Sr2IrO4 is a semiconductor whose band gap is about 0.62 eV.

Another example is Ba3Si6O12N2, with a band gap of 5.25 eV.

Ba3S(GeOS3) exhibits a band gap of 3.63 eV.

Fe2O3 and Ce2O3 have band gaps of 2.2 and 2.4 eV, respectively.

What is the band gap of CuCo2O4? It is 1.38 eV.

Another example is Ga4B2O9, with a band gap of around 4.46 eV.

Ca4Al2O6Fe2As2 is metallic, so its band gap is 0 eV.

The band gap of La(OH)SO4 is 5.18 eV.

Another example is Gd2Ti2O7, with a band gap of 3.5 eV.